Reported measurements

Al2O3 (corundum, impure natural mineral) was studied experimentally, and its density equals 4 g/cm³.

As measured, As is found to have a density of 5.6 g/cm³.